Na8Eu2(Ge2S6)2 exhibits a band gap of approximately 2.15 eV.

La5Ge3 is metallic, so its band gap is 0 eV.